compound & method & bulk modulus [GPa] \\
\hline
CO2 (solid, solid, extrapolated to zero pressure, 298 K) & experiment & 2.93 \\
KCl (cubic, from single-crystal elastic constants, 293 K) & experiment & 17.4 \\
CuGaSe2 (I-42d, chalcopyrite) & experiment & 71 \\
Al2O3 (isothermal, isotropic average from single-crystal moduli, 1300 K) & experiment & 220.8 \\
Zn & experiment & 61 \\
Al (Fm-3m, fcc, isothermal) & experiment & 72 \\
Sc2O3 & experiment & 154 \\
O2 (γ, from elastic constants, 54 K) & experiment & 2.24 \\